Pb(In0.5Nb0.5)0.24(Mg0.3333Nb0.6667)0.49Ti0.27O3 (perovskite, 3m, single-domain, [111]-poled, 298 K) by measurement -> piezoelectric coefficient d24 2015 pC/N